Reported measurements

FeOOH (Fe 2p3/2, component in corrosion layer on steel, chloride solution, for Fe) by measurement -> core-level binding energy 711.9 eV
SiN1.35 (amorphous, film, Si 2p peak maximum, hydrogenated film, referenced to Ar 2p3/2 set at 242 eV, for Si) by measurement -> core-level binding energy 101.9 eV
Dy (4d3/2, for Dy) by measurement -> core-level binding energy 153.6 eV
K4W(CN)8 (4f7/2, for W) by measurement -> core-level binding energy 32.8 eV
TiO2 (Ti 2p1/2, nanorod array, for Ti) by measurement -> core-level binding energy 464.3 eV
In (3d3/2, for In) by measurement -> core-level binding energy 451.3 eV
AlOOH (boehmite, O 1s, for O) by measurement -> core-level binding energy 531.5 eV
NaNbO3 (powder, orthorhombic perovskite, Na 1s, referenced to C 1s at 284.8 eV, for Na) by measurement -> core-level binding energy 1072.2 eV
H4SiMo12O40 (3d5/2, for Mo) by measurement -> core-level binding energy 231.6 eV
CdTe (4d5/2, relative to valence band top, for Cd) by measurement -> core-level binding energy 10.09 eV
KIO3 (3p, charging-corrected, relative to vacuum, for K) by measurement -> core-level binding energy 21.7 eV
Sb (4d5/2, relative to valence band top, for Sb) by measurement -> core-level binding energy 32.14 eV
NiI2 (Ni 2p3/2, literature value shifted by -0.5 eV to align C 1s reference, for Ni) by measurement -> core-level binding energy 852.9 eV
K2TaF7 (4d5/2, for Ta) by measurement -> core-level binding energy 235.1 eV
Y2O3 (3d5/2, for Y) by measurement -> core-level binding energy 156.7 eV
SrTiO3 (3d5/2, for Sr) by measurement -> core-level binding energy 133.4 eV
Tl (5p3/2, for Tl) by measurement -> core-level binding energy 73.4 eV
TiO2 (1s, lattice oxygen, for O) by measurement -> core-level binding energy 529.6 eV
S (2s, from valence band top, for S) by measurement -> core-level binding energy 230.9 eV
Ga (3s, for Ga) by measurement -> core-level binding energy 159.4 eV
CdS (film, Cd 3d5/2, relative to valence band maximum, for Cd) by measurement -> core-level binding energy 403.48 eV
CuO (Cu 2p1/2, for Cu) by measurement -> core-level binding energy 953.5 eV
Sc2O3 (1s, referenced to C 1s at 285.0 eV, for O) by measurement -> core-level binding energy 530.3 eV
ZrO2 (monoclinic, 3d5/2, for Zr) by measurement -> core-level binding energy 182.2 eV
GaAs (3d, cleaved surface, for Ga) by measurement -> core-level binding energy 19.4 eV
SnO2 (3d, for Sn) by measurement -> core-level binding energy 486.6 eV
(Al0.35Ga0.65)2O3 (film, 2p3/2, for Ga) by measurement -> core-level binding energy 1118.3 eV
Y (3d3/2, for Y) by measurement -> core-level binding energy 157.7 eV
Cu (2p1/2, for Cu) by measurement -> core-level binding energy 952.3 eV
Cu2S (S 2p, C 1s = 285 eV reference, for S) by measurement -> core-level binding energy 162.3 eV
Ho (4d, unresolved, for Ho) by measurement -> core-level binding energy 161 eV
NbN (1s, for N) by measurement -> core-level binding energy 397.6 eV